According to lab measurements, TaON (film, reactive magnetron sputtered coating on stainless steel) has a nanoindentation hardness of 7.5 GPa.